| Material | Forbidden gap (eV) |
|---|---|
| Cu2ZnSiSe4 | 2.2 |
| Sc5Si3 | 0 |